Reported measurements

composition	density (lab-measured) [g/cm³]
Si3N4 (P31c, α, calculated from lattice constants)	3.184
SiC (hexagonal)	3.217
Ca2SiO4 (α'L, high-temperature polymorph)	3.158
FeP (Pnma, MnP type, 298 K)	6.07
Nb2S3	6
KGa(SO4)2(H2O)12	1.898
Mn5(AsO3OH)2(AsO4)2(H2O)4 (C2/c, villyaellenite, calculated from X-ray cell)	3.72
NOClO4(H2O) (rhombic)	2.169
CaMgSi2O6 (diopside, natural crystal with microfractures)	3.22
Pu (γ, orthorhombic)	17.15
BeAl2O4 (chrysoberyl, printed as specific gravity)	3.7
Ti0.9064Cr0.0936 (Im-3m, β (bcc), brine quenched)	4.725
UN (face-centered cubic, theoretical density, 298 K)	14.32
SiC (hexagonal)	3.15
Ca3MgSi2O8 (P21/c, merwinite)	3.33
KSmGeSe4 (monoclinic)	4.76
Pb3Sb8S15 (fülöppite, calculated from X-ray cell)	5.19
CaTiO3 (perovskite)	4.1
TcAl4	4.723
PbCrO4 (monoclinic, 288 K)	6.12
Ca3Al2(SiO4)3 (grossularite, natural gem, from specific gravity)	3.61
NaCl (Fm-3m, halite, specific gravity of natural mineral)	2.16
La3Ge1.48Se7 (hexagonal, X-ray density)	5.839
CsN(NO2)2	3.05
NaAlSi2O6 (jadeite (pyroxene))	3.32
Nb (80 K)	8.5886
Ca2SiO4 (monoclinic (I))	3.27
Co (298 K)	8.86
Be2(BO3)(OH) (Pbca, hambergite)	2.36
CsBr (cubic)	4.44
Cu3AsS4 (Pmn21, enargite, measured density, not X-ray)	4.4
CaGeO3 (garnet)	4.44